Measured properties

compound & method & Curie temperature [K] \\
\hline
Li0.45Fe2.52O4 & experiment & 808.5 \\
Cr(H2O)(NH3)5Cr(CN)6 & experiment & 0.38 \\
Dy (ferromagnetic to helimagnetic) & experiment & 85 \\
Au80V11Fe9 & experiment & 26 \\
PbFe0.5Mn0.25W0.25O3 (perovskite, ferro-, ferri- or weakly ferromagnetic) & experiment & 143 \\
Fe0.65Ni0.35 (fcc, Invar) & experiment & 520 \\
Y3Fe62B14 & experiment & 510 \\
Co2MnGa (L21, approximate) & experiment & 700 \\
La0.7Sr0.25Na0.05MnO3 (rhombohedral) & experiment & 362 \\
MnSi (P213, B20, helimagnetic ordering temperature, long-period helix) & experiment & 29 \\
Er (transition from ferromagnetic spiral to sinusoidal c-axis order) & experiment & 20 \\
CuCr2O4 (spinel, Yafet-Kittel ferrimagnet) & experiment & 135 \\
Fe0.45Pd0.55 (Fm-3m, A1, disordered) & experiment & 740 \\
Ho3Fe5O12 (Ia-3d, garnet) & experiment & 558 \\
Fe3Pt (ordered) & experiment & 450 \\
UPSe (P4/nmm, ZrSiS type) & experiment & 110 \\
UCoGe (Pnma, approximate) & experiment & 3 \\
CuFe2O4 & experiment & 730 \\
MnGe (P213, B20, helimagnetic ground state) & experiment & 170 \\
Er (transition from oblique helix to conical ferromagnet) & experiment & 20 \\
Gd1.1Fe10Mo2 (I4/mmm, polycrystal, ThMn12 type, nominal composition, dominant phase) & experiment & 410 \\
MnPt3 (Pm-3m, L1_2 (Cu3Au type), ordered state, approximate) & experiment & 370 \\
U2N2Te (tetragonal) & experiment & 75 \\
YFe3 & experiment & 580 \\
Mn0.5Zn0.5Fe2O4 (Fd-3m, spinel) & experiment & 363 \\
Dy (helix to planar ferromagnet) & experiment & 87 \\
Y2Fe17C2 & experiment & 673 \\
CoFe2O3F (Fd-3m, spinel) & experiment & 746 \\
La0.67Ba0.33Mn0.97Sb0.03O3 & experiment & 316 \\
La0.75Ca0.25MnO3 (at 1610 Oe) & experiment & 193 \\
Gd3Fe28.0Cr1.0 (C2/m, powder) & experiment & 507 \\
Co0.045Pd0.955 (mean of Gaussian distribution of Curie temperatures) & experiment & 183 \\